Laboratory data

According to lab measurements, Pt2Si (I4/mmm, ZrH2 type) has a unit cell of a = 3.93 Å, c = 5.92 Å.